Reported measurements

compound, source, electron affinity [eV]
SiO2 (amorphous), lab-measured, 1.1